When Co2SiO4 (Imma, beta (modified spinel), mean, tetrahedron, for Si-O) is measured, the bond length is 1.641 Å. Researchers measured KAlSi3O8 (microcline, mean of four bonds, tetrahedral Al site T10, for Al-O) and found that its bond length is 1.741 Å. When BiRe2O6 (C2/c, within Re2O10 dimer, for Re-Re) is measured, the bond length is 2.519 Å. When Mn (for Mn-Mn, 1368 K) is measured, the bond length is 2.731 Å. When TiC (Fm-3m, rocksalt, for Ti-C) is measured, the bond length is 2.164 Å. When Ar (Fm-3m, fcc, for Ar-Ar) is measured, the bond length is 3.84 Å. When Ca2MgSi2O7 (P-421m, akermanite, for Mg-O) is measured, the bond length is 1.915 Å. Researchers measured SrSi (Cmcm, CrB type (CaSi isotype), for Si-Si) and found that its bond length is 2.52 Å. When Ca5(PO4)3F (P63/m, fluorapatite, mean over PO4 tetrahedron, for P-O) is measured, the bond length is 1.536 Å. Researchers measured VO2 (P21/c, monoclinic, shortest of six V-O distances, for V-O) and found that its bond length is 1.765 Å. When NaNO2 (Imm2, III, refinement without rotational motion, for Na-N, 423 K) is measured, the bond length is 2.655 Å. When BaGa2Si2O8 (C2/c, feldspar (celsian-like), mean, possible Ga/Si disorder, for Si-O) is measured, the bond length is 1.634 Å. When MoO3 (shortest of several distances, for Mo-O) is measured, the bond length is 1.671 Å. When MgMoO4(H2O)5 (P-1, triclinic, mean in MoO4 tetrahedron, for Mo-O) is measured, the bond length is 1.756 Å. Researchers measured Li5OsO6 (C2/m, four longer bonds of compressed octahedron, for Os-O) and found that its bond length is 1.908 Å. When Mn2B (Fddd, orthorhombic, FeCrB type, for B-B) is measured, the bond length is 2.1 Å. When K0.88Mg2.56Si4O10F2 (1M mica, mean tetrahedral bond length, for Si-O) is measured, the bond length is 1.625 Å. When IrO2 (rutile type, the four equal bonds of the octahedron, for Ir-O) is measured, the bond length is 1.998 Å. Researchers measured SnTe (for Sn-Te) and found that its bond length is 3.15 Å. When K2CuCl4(H2O)2 (P42/mnm, for K-Cl) is measured, the bond length is 3.315 Å. When EuCo2P2 (I4/mmm, ThCr2Si2 type, for Co-P) is measured, the bond length is 2.23 Å. When Ga (α, oC8, for Ga-Ga, 298 K) is measured, the bond length is 2.484 Å. When Mn2Si2O6 (P21/c, primitive clinopyroxene, mean of 4, SiB site, for Si-O) is measured, the bond length is 1.637 Å. Researchers measured Na2SnF6 (for Sn-F) and found that its bond length is 1.958 Å. When Bi2Mo3O12 (α, average of the two shorter bonds in the MoO4 tetrahedron, for Mo-O) is measured, the bond length is 1.72 Å. When RbO3 (within the ozonide ion, for O-O) is measured, the bond length is 1.343 Å. Researchers measured Ba0.6K0.4BiO3 (Pm-3m, cubic perovskite, for Bi-O, 300 K) and found that its bond length is 2.14 Å. When NbSe3 (P21/m, NbSe3 type, monoclinic, Nb I-Se(3), prism base, for Nb-Se) is measured, the bond length is 2.636 Å. Researchers measured Mn5O8 (Mn4+(2) site, octahedral, shortest bond, for Mn-O) and found that its bond length is 1.849 Å. When ZnCO3 (smithsonite, for Zn-O) is measured, the bond length is 2.1 Å. Researchers measured KNiF3 (Pm-3m, cubic perovskite, for Ni-F) and found that its bond length is 2.006 Å. Researchers measured H2O (P63/mmc, ice Ih, hydrogen-bonded O...O distance, three neighbours off the c axis, for O-O) and found that its bond length is 2.765 Å.